Values from experiment

HfO2 (monoclinic) by measurement -> unit cell a = 5.116 Å, b = 5.172 Å, c = 5.295 Å
TlReO4 (α, orthorhombically distorted scheelite, form stable below 123 C) by measurement -> unit cell a = 5.62 Å, b = 5.79 Å, c = 13.3 Å